formula & method & magnetic anisotropy constant [MJ/m³] \\
\hline
NiFe2O4 (bulk sample, 90 K) & experiment & -0.0106 \\
BaFe12O19 (P63/mmc, M structure (magnetoplumbite), K1, 298 K) & experiment & 0.33 \\
TbMn2Si2 (K1) & experiment & 22 \\
Gd (hexagonal, K1, 10 K) & experiment & -0.085 \\